Reported measurements

| compound | melting point [K], experimental |
|---|---|
| Zn3P2 | 1513 |
| KBr (Fm-3m, NaCl structure) | 1006 |
| PbSe | 1350 |
| SbCl3 (orthorhombic) | 347 |
| CaAl12O19 (hibonite, incongruent) | 2106 |
| UO2 (uraninite) | 3120 |
| Ag2S | 1103 |
| HBO2 (β, monoclinic) | 474.15 |
| Ti66.4Al33.6 (P63/mmc, DO19) | 1930 |
| Cr | 2172 |
| Cs2Th(MoO4)3 | 978 |
| BF3 | 144 |
| Na | 371.2 |
| PSFBr2 | 197.8 |
| CdSb (Pbca, orthorhombic) | 729 |
| Eu2O3 | 2593 |
| Al (ITS-90 fixed point) | 933.47 |
| Ag2SnSe3 | 760 |
| Sn (β, white) | 505 |
| Te (bulk, approximate) | 723 |
| Cs (bcc) | 300 |
| GeSe | 948 |
| K3AlF6 | 1294 |
| H2 (solid, triple point, equilibrium hydrogen) | 13.81 |
| SiBr4 (II (birefringent)) | 275.6 |
| AuSn | 692 |
| In (ITS-90 fixed point) | 429.75 |
| Si4F10 | 340 |
| Ti (β, bcc) | 1940 |
| ZrO2 (cubic fluorite) | 2988 |
| KClO3 | 642 |
| O2 (Pm-3n, cubic) | 54.39 |